Laboratory data

TiO2 (P42/mnm, rutile, along c, 300 K) | experimental | thermal conductivity 10 W/(m K)
Sn (473 K) | experimental | thermal conductivity 58.1 W/(m K)
Cu0.973Sn0.027 (293 K) | experimental | thermal conductivity 84 W/(m K)
Si3N4 (ceramic, hot pressed) | experimental | thermal conductivity 19 W/(m K)
Sb40Te60 (bulk) | experimental | thermal conductivity 1.7 W/(m K)
Ni (1500 K) | experimental | thermal conductivity 82.3 W/(m K)
Tm (77 K) | experimental | thermal conductivity 12 W/(m K)
Mo (293 K) | experimental | thermal conductivity 123 W/(m K)